Laboratory data

Mn2OHAsO4 (sarkinite) | measured | density 4.2 g/cm³
Ag2Se (high-naumannite (cubic), 443 K) | measured | density 7.862 g/cm³
Pb2Cu(AsO4)(SO4)(OH) (P21/m, arsentsumebite, measured specific gravity) | measured | density 6.46 g/cm³
ZnO (zincite) | measured | density 5.65 g/cm³
CsI (undoped) | measured | density 4.5 g/cm³
Ag2HgSI2 (orthorhombic, X-ray density) | measured | density 6.35 g/cm³
KNbO3 (orthorhombic perovskite) | measured | density 4.62 g/cm³
CaSiO3 (P-1, α) | measured | density 2.912 g/cm³
Mn5(AsO4)2(OH)4 (P212121, arsenoclasite, measured specific gravity) | measured | density 4.16 g/cm³
Nd | measured | density 7.012 g/cm³
Sn4.22Pb1.78Bi2Se9 (orthorhombic, calculated from X-ray cell) | measured | density 7.026 g/cm³
Ca10(SiO4)(PO4)4(SO4)(OH)2 (hexagonal) | measured | density 3.01 g/cm³
Se (at STP) | measured | density 4.79 g/cm³
Si3N4 (amorphous, film, membrane, nominal composition) | measured | density 2.4 g/cm³
Ba3Ni2Fe24O41 (Z-type hexagonal ferrite) | measured | density 5.35 g/cm³
Pb3Ge(SO4)2(OH)6(H2O)3 (P-62c, fleischerite, calculated from X-ray cell) | measured | density 4.674 g/cm³